Experimental results

| compound | density [kg/m³], measured |
|---|---|
| Pm (147Pm isotope, 298 K) | 7220 |
| Ni (polycrystal, commercial-purity Nickel 200) | 8900 |
| Sr (293 K) | 2540 |
| Cu (polycrystal, 99.999% pure, wrought) | 8958 |
| CaF2 (fluorite, 298 K) | 3190 |
| Al2Si4O10(OH)2 (pyrophyllite) | 2900 |
| Se (293 K) | 4816 |
| Si3N4 (ceramic, representative engineering ceramic) | 3200 |
| NaNO3 (solid) | 2260 |
| TiSi2 | 4150 |
| Th (α, 1300 K) | 11300 |
| CdSO4(H2O)7 (monoclinic, 298 K) | 2480 |
| Fe0.65Ni0.35 (Fm-3m, fcc, 298 K) | 8130 |
| FeCr2O4 | 5000 |
| Ni3(OH)6(H2O)2 (P-31m, α) | 2520 |
| Al2O3 (298 K) | 3965 |